Measured properties

When NaNO3 (at 589 nm, rhombohedral, in the basal plane) is measured, the refractive index is 1.6. When LiAlSiO4 (at 589 nm, β-eucryptite, in the basal plane) is measured, the refractive index is 1.5.